Reported measurements

Q: What elastic constant C12 has been measured for Mg2SiO4 (forsterite, adiabatic)?
A: 66 GPa.

Task: give the experimental result for ZrO2 (cubic).
Answer: elastic constant C12 110 GPa

Task: give the experimental result for KH2PO4 (293 K).
Answer: elastic constant C12 -6 GPa

Task: give the experimental result for (Fe0.36Mg0.61Ca0.02)3Al2Si3O12 (garnet).
Answer: elastic constant C12 106.2 GPa

Task: give the experimental result for Ni.
Answer: elastic constant C12 147 GPa

Q: What elastic constant C12 has been measured for MgO?
A: 95.8 GPa.

Task: give the experimental result for Ag (Fm-3m, fcc, 100 K).
Answer: elastic constant C12 96.66 GPa

Task: give the experimental result for CsI (Pm-3m, CsCl type).
Answer: elastic constant C12 6.5 GPa

Task: give the experimental result for RbCl (Fm-3m, NaCl type, 4.2 K).
Answer: elastic constant C12 6.49 GPa

Task: give the experimental result for CdSe (hexagonal, 298 K).
Answer: elastic constant C12 45.2 GPa

Q: What elastic constant C12 has been measured for CaF2 (adiabatic, 298 K)?
A: 44 GPa.

Task: give the experimental result for NiZr2 (I4/mcm, CuAl2 (C16) type).
Answer: elastic constant C12 134 GPa

Task: give the experimental result for Al (adiabatic, 293 K).
Answer: elastic constant C12 60.94 GPa

Task: give the experimental result for Hg (rhombohedral, 83 K).
Answer: elastic constant C12 28.9 GPa

Q: What elastic constant C12 has been measured for LiF (Fm-3m, NaCl structure)?
A: 47.7 GPa.

Q: What elastic constant C12 has been measured for LiI (Fm-3m, NaCl type, adiabatic, 298 K)?
A: 14 GPa.

Task: give the experimental result for Mg (P63/mmc, hcp, adiabatic, 298 K).
Answer: elastic constant C12 25.9 GPa

Q: What elastic constant C12 has been measured for AgI (bcc, 613 K)?
A: 12.9 GPa.

Task: give the experimental result for LiH (7Li isotope, adiabatic, 298 K).
Answer: elastic constant C12 15.4 GPa

Task: give the experimental result for Xe (solid, 160.5 K).
Answer: elastic constant C12 1.89 GPa

Q: What elastic constant C12 has been measured for Mg1.8Fe0.2SiO4 (olivine, 300 K)?
A: 69.8 GPa.

Q: What elastic constant C12 has been measured for CaF2 (298 K)?
A: 43.98 GPa.

Q: What elastic constant C12 has been measured for MgAl2O4 (Fd-3m, spinel, natural crystal, adiabatic, cation-disordered by quenching from about 1060 K, 298 K)?
A: 155.4 GPa.

Q: What elastic constant C12 has been measured for AlPO4 (berlinite)?
A: 10.5 GPa.